Experimental results

Experiment gives W (Im-3m, A2, 273 to 773 K) a linear thermal expansion coefficient of 4.45 10⁻⁶/K.

Experiments find that ZrO2 (monoclinic, along c, 777 K) has a linear thermal expansion coefficient of 13 10⁻⁶/K.